[measured] CsI (80 K): elastic constant C12 = 7.5 GPa
[measured] Sc (P63/mmc, α, close-packed hexagonal, 300 K): elastic constant C12 = 45.7 GPa